Nb3Be
Band gap: 0 eV

NbReSi
Band gap: 0 eV